Measured properties

formula & method & band gap [eV] \\
\hline
CuY3GeS7 (hexagonal, approximate value) & experiment & 2.12 \\
HfS2 (hexagonal, indirect) & experiment & 2.0 \\
Si (p-type) & experiment & 1.2 \\
CaF2 (band edge from absorption shoulder above the 11.2 eV exciton peak, VUV optical spectroscopy) & experiment & 11.6 \\